Measured properties

## Bi0.2Ca2.8Fe3.6V1.4O12 (garnet, 293 K)
Experimental results
saturation magnetisation: 0.063 T

## MnFe2O4 (spinel, 293 K)
Experimental results
saturation magnetisation: 0.522 T

## Co90Fe10 (film, approximate value)
Experimental results
saturation magnetisation: 1.634 T

## Fe (bcc)
Experimental results
saturation magnetisation: 2.16 T

## Fe40Ni38Mo4B18 (amorphous, saturation induction)
Experimental results
saturation magnetisation: 0.88 T

## EuO (cubic, 0 K)
Experimental results
saturation magnetisation: 2.4 T

## Fe75.3Ga21.2Ge3.5 (slow cooled from 1000 C)
Experimental results
saturation magnetisation: 1.19 T

## GdFeO3 (orthoferrite, weak net moment)
Experimental results
saturation magnetisation: 0.0094 T

## NiFe2O4 (spinel, 0 K)
Experimental results
saturation magnetisation: 0.38 T

## Fe80B20 (amorphous, metallic glass ribbon, saturation induction, 298 K)
Experimental results
saturation magnetisation: 1.6 T

## Fe (α)
Experimental results
saturation magnetisation: 2.155 T

## PrFeO3 (orthoferrite (perovskite), weak net moment of canted antiferromagnet, 298 K)
Experimental results
saturation magnetisation: 0.00716 T

## Mn0.48Zn0.52Fe2O4 (saturation flux density, typical technical material, 298 K)
Experimental results
saturation magnetisation: 0.36 T

## Fe0.78Al0.22 (saturation induction Bs, 12 wt% Al)
Experimental results
saturation magnetisation: 1.45 T

## Ni0.3Zn0.7Fe2O4 (ceramic)
Experimental results
saturation magnetisation: 0.4 T

## Co (300 K)
Experimental results
saturation magnetisation: 1.75 T